Experimental results

| formula | unit cell, experimental |
|---|---|
| (NH4)2Mo2O7 (triclinic) | a = 7.937 Å, b = 7.305 Å, c = 7.226 Å |